Laboratory data

- FeF3 (high-spin Fe3+, temperature independent, for Fe): effective paramagnetic moment (experimental) 5.93 μB
- V3O5 (above the metal-insulator transition, for V): effective paramagnetic moment (experimental) 2.51 μB